Experiments find that Ba4SiSb2Se11 (orthorhombic) has a unit cell of a = 9.4 Å, b = 25.72 Å, c = 8.77 Å. Experiment gives Re2Zr (P63/mmc, MgZn2 type (C14)) a unit cell of a = 5.25 Å, c = 8.58 Å. Experiments find that Cs2Mo6Se6 (P63/m, Tl2Mo6Se6 type) has a unit cell of a = 9.54 Å, c = 4.5 Å. Experiments find that VN (cubic face-centred (γ)) has a unit cell of a = 4.13 Å. Experiment gives CaCl2 (orthorhombic) a unit cell of a = 6.24 Å, b = 6.43 Å, c = 4.2 Å. Experiment gives Fe2O3 a unit cell of a = 5.04 Å, c = 13.77 Å. Experiments find that TaB2 (hexagonal) has a unit cell of c = 3.23 Å. Experiments find that SrNH (cubic) has a unit cell of a = 5.46 Å. Experiments find that CuAu (P4/mmm, tetraauricupride) has a unit cell of a = 3.98 Å. Experiment gives AgI (α) a unit cell of a = 5.04 Å. Experiment gives Sm(OH)3 (P63/m) a unit cell of a = 6.37 Å, c = 3.68 Å. Experiments find that NaBr has a unit cell of a = 5.96 Å. Experiments find that HgIn2S4 (Fd-3m, spinel) has a unit cell of a = 10.83 Å. Experiment gives Sr2EuSbO6 (tetragonal) a unit cell of a = 8.32 Å, c = 8.3 Å. Experiments find that NaAlSiO4 (high carnegieite, cubic, high-temperature form) has a unit cell of a = 7.32 Å. Experiment gives Cu2GeSe3 (monoclinic) a unit cell of a = 23.56 Å.